Laboratory data

Ce1.5Nd1.5Al (polycrystal, hexagonal, approximate, fit up to 20 K with magnon term, calorimetric) | experimental | Debye temperature 180 K
Au (calorimetric) | experimental | Debye temperature 163 K
NaI (elastic) | experimental | Debye temperature 156 K
YBa2Cu3O7 (low-temperature limit, calorimetric) | experimental | Debye temperature 430 K